Laboratory data

compound & method & static permittivity \\
\hline
CaLa3NdTi4O15 (ceramic, at microwave frequencies) & experiment & 43.1 \\